| compound | resistivity [μΩ cm], lab-measured |
|---|---|
| Zn (298 K) | 5.9 |
| Rb (273 K) | 12 |
| Na (listed as dc conductivity, 298 K) | 4.6 |
| NbSi2 (film, deposited film, may depend on deposition, 293 K) | 50 |
| Ni (conductivity, bulk) | 6.7 |
| Cu0.8926Ni0.1074 (400 K) | 15 |
| Pt0.958W0.042 (273 K) | 36 |
| Ni (fcc, 293 K) | 6.8 |
| WO2 (approximate value, 300 K) | 3000 |
| Pr (residual resistivity subtracted, 295 K) | 67 |
| Fe (pure iron, approximate value, 293 K) | 9.5 |
| C33.0ICl1.1 (conductivity, stage 4, in the basal plane, 300 K) | 7.7 |
| Sb (heading says room temperature, text says near 0 C) | 39 |
| Fe28Ni50Mo4B17Si (amorphous, melt-spun ribbon) | 163 |
| Pt0.851Ni0.149 (5% Ni taken as weight percent, 293 K) | 23 |
| Cu (ideal resistivity, 295 K) | 1.7 |
| TiN (film, sputter deposited, approximate value) | 20 |
| Fe (conductivity) | 9.9 |
| Bi (373 K) | 160 |
| Zn (hcp, along c, 293 K) | 6.2 |
| Pt (thermocouple wire, >99.99% Pt, 293 K) | 11 |
| Zn (273 K) | 5.5 |
| Pu (C2/m, β, high-temperature phase) | 110 |
| Co76B12C12 (amorphous, 298 K) | 162 |
| Ag0.998Au0.002 (293 K) | 1.8 |
| Np (295 K) | 122 |
| Ni0.74Fe0.16Co0.10 (film, thin film, magnetisation perpendicular to current) | 34 |
| LaIn3 (300 K) | 16 |
| Mo5Si3 (298 K) | 46 |
| Sn (polycrystal, tetragonal, 295 K) | 11 |
| Mg (hcp, 273 K) | 3.9 |
| Mo2C (hexagonal, L'3 type) | 133 |